compound, source, effective paramagnetic moment [μB]
"CoGeO3 (C2/c, monoclinic, for Co)", lab-measured, 5.33
"K3Fe(CN)6 (low-spin Fe3+, for Fe)", lab-measured, 2.3